Reported measurements

| compound | heat of fusion [kcal/mol], measured |
|---|---|
| Si (diamond) | 11.1 |
| Cs2B6O10 (orthorhombic) | 17.2 |
| PbBr2 | 3.65 |
| Co (I) | 3.7 |
| NaF | 7.82 |
| NH4I | 5 |
| Na2SO4 | 5.7 |
| Pb (A1) | 1.2 |
| Sb2S3 (black) | 11.45 |
| In (face-centered tetragonal) | 0.78 |
| ZnBr2 | 4 |
| TaCl5 | 7.4 |
| Pd (fcc) | 4 |
| Ru | 9.2 |
| B2Se3 | 2.5 |
| CaBr2 | 6.9 |